Reported measurements

- Si (for Al, 1323 to 1653 K): diffusion prefactor D0 (lab-measured) 4.8 cm²/s
- Ti (polycrystal, β, for P, 1223 to 1873 K): diffusion prefactor D0 (lab-measured) 0.00362 cm²/s
- Ce (δ (bcc), for Ce, 1018 to 1064 K): diffusion prefactor D0 (lab-measured) 0.007 cm²/s
- Ni0.92W0.08 (chemical interdiffusion, for W, 1273 to 1589 K): diffusion prefactor D0 (lab-measured) 1.95 cm²/s
- Ti (β (bcc), low-temperature term of two-exponential fit, for Ti): diffusion prefactor D0 (lab-measured) 0.000358 cm²/s
- Se (polycrystal, trigonal, pressed annealed pellets, 93-96% dense, mainly bulk diffusion assumed, for S): diffusion prefactor D0 (lab-measured) 35000 cm²/s
- Fe (Fm-3m, austenite (γ, fcc), for Co): diffusion prefactor D0 (lab-measured) 90 cm²/s
- Ce (polycrystal, δ, for Fe): diffusion prefactor D0 (lab-measured) 0.002 cm²/s
- Mn0.179Ti0.821 (polycrystal, for Ti, 1070 to 1573 K): diffusion prefactor D0 (lab-measured) 0.026 cm²/s
- Mg2SiO4 (Pnma, forsterite, 18O tracer, for O, 1548 to 1898 K): diffusion prefactor D0 (lab-measured) 0.0035 cm²/s
- BeO (in argon, for Be, 1993 to 2233 K): diffusion prefactor D0 (lab-measured) 1.2e-06 cm²/s
- Al (interdiffusion, extrapolated to 0 at.% Zn, for Zn, 723 to 881 K): diffusion prefactor D0 (lab-measured) 0.406 cm²/s